Experimental results

formula & method & unit cell \\
\hline
B (tetragonal T-50) & experiment & a = 8.73 Å, c = 5.03 Å \\
WCl6 (R-3, α) & experiment & a = 6.1 Å, c = 16.71 Å \\
MoAlP (hexagonal) & experiment & a = 4.76 Å \\
EuMo6S8 (triclinic low-temperature, 40 K) & experiment & a = 6.469 Å, b = 6.565 Å, c = 6.599 Å \\